Experimental results

## Ca2MgSi2O7 (akermanite)
Measured results
density: 2.9 g/cm³

## Ta3B2 (tetragonal, theoretical density)
Measured results
density: 15 g/cm³

## KHg(CN)2Cl(H2O) (Pnma)
Measured results
density: 3.1 g/cm³

## RbAuCl3Br
Measured results
density: 4.2 g/cm³

## LiIO3 (298 K)
Measured results
density: 4.5 g/cm³

## KAlSi3O8 (K-feldspar)
Measured results
density: 2.6 g/cm³

## KFe(SO4)2(H2O)4 (P21/c, goldichite, calculated from X-ray cell)
Measured results
density: 2.5 g/cm³

## V2C (hexagonal L'3, calculated from lattice constants)
Measured results
density: 5.6 g/cm³

## AlAsO4 (alarsite)
Measured results
density: 3.3 g/cm³

## Sr (initial density of shock-test sample)
Measured results
density: 2.6 g/cm³

## Pt (pure)
Measured results
density: 21 g/cm³

## BaSi2O5 (amorphous)
Measured results
density: 3.7 g/cm³

## CaAl8Fe4O19 (hexagonal)
Measured results
density: 4.2 g/cm³

## ThGe1.6 (distorted α-ThSi2 type)
Measured results
density: 9.3 g/cm³

## Cu2O (cuprite, specific gravity of mineral)
Measured results
density: 6 g/cm³

## K5Sm(SO4)4 (298 K)
Measured results
density: 3.4 g/cm³

## As8S9 (C2/c, alacranite, measured specific gravity)
Measured results
density: 3.4 g/cm³

## Cu3.75Ba4Si2Te9 (orthorhombic, calculated from X-ray cell)
Measured results
density: 5.7 g/cm³

## PuO2 (fcc)
Measured results
density: 11 g/cm³

## Cu2Se (Fm-3m, β, CaF2 type)
Measured results
density: 6.8 g/cm³

## K2Sn(OH)6 (trigonal)
Measured results
density: 3.2 g/cm³

## NaCa2Al5Si5O20(H2O)6 (thomsonite)
Measured results
density: 2.4 g/cm³

## PrBe13
Measured results
density: 3.1 g/cm³

## S (near STP)
Measured results
density: 2.1 g/cm³

## (NH4)2GeF6 (hexagonal, 298 K)
Measured results
density: 2.6 g/cm³

## AlTl(SO4)2(H2O)12 (288 to 298 K)
Measured results
density: 2.3 g/cm³

## MnBe2
Measured results
density: 4.5 g/cm³

## Pu3Al (P4/mmm, partially ordered SrPb3 type)
Measured results
density: 13 g/cm³

## Se (amorphous, red amorphous powder, from specific gravity)
Measured results
density: 4.2 g/cm³

## Pu0.934Ga0.066 (δ, 373 K)
Measured results
density: 16 g/cm³

## Rb2Te(S2O3)2(H2O)1.5 (Pbcn, orthorhombic)
Measured results
density: 3 g/cm³

## BaSi2O5 (orthorhombic)
Measured results
density: 3.7 g/cm³